Values from experiment

GdSb (HT) was studied experimentally, and its melting point equals 2400 K.

As measured, Be (approximate value) is found to have a melting point of 1550 K.

As measured, LaF3 (hexagonal) is found to have a melting point of 1760 K.

As measured, Ar (Fm-3m, fcc) is found to have a melting point of 84 K.

As measured, GeTe is found to have a melting point of 998 K.

YS (cubic, column does not distinguish melting from decomposition) was studied experimentally, and its melting point equals 2310 K.

PbF2 (Fm-3m, fluorite, approximate) was studied experimentally, and its melting point equals 1130 K.

As measured, SO2(NH2)2 (orthorhombic) is found to have a melting point of 366 K.

As measured, F2 (solid) is found to have a melting point of 54 K.

As measured, CoSb2 (incongruent, peritectic decomposition) is found to have a melting point of 1190 K.

As measured, S is found to have a melting point of 394 K.

ZrC was studied experimentally, and its melting point equals 3760 K.

Co (γ) was studied experimentally, and its melting point equals 1760 K.

AlSb was studied experimentally, and its melting point equals 1330 K.

As measured, ErI3 is found to have a melting point of 1290 K.

NaClO4 was studied experimentally, and its melting point equals 750 K.

Au (ITS-90 fixed point) was studied experimentally, and its melting point equals 1340 K.

CuBr (C) was studied experimentally, and its melting point equals 761 K.

As measured, TbI3 is found to have a melting point of 1230 K.

As measured, Li is found to have a melting point of 454 K.

N2 (solid, approximate value) was studied experimentally, and its melting point equals 63 K.

As measured, Pd3Sn (fcc) is found to have a melting point of 1600 K.